[measured] Ag (intrinsic fault, 298 K): stacking-fault energy = 0.022 J/m²
[measured] Ag0.91Sn0.09 (intrinsic fault, 298 K): stacking-fault energy = 0.002 J/m²
[measured] Cu: stacking-fault energy = 0.041 J/m²
[measured] Cu0.98Al0.02: stacking-fault energy = 0.038 J/m²